Experimental results

compound, source, melting point [°C]
Mn3O4 (in air), lab-measured, 1567
"TiFe2 (P63/mmc, MgZn2 type, congruent)", lab-measured, 1427
Ag4P2O7, lab-measured, 585
Cr11Ge19 (incongruent), lab-measured, 928
H3OClO4 (solid), lab-measured, 55
CoSO4(H2O)7 (incongruent), lab-measured, 40.7
Mo, lab-measured, 2625
AgCl (approximate), lab-measured, 455
B4C, lab-measured, 2470
WC, lab-measured, 2700
Tb2O3, lab-measured, 2410
Sn (rounded to nearest 10 C), lab-measured, 230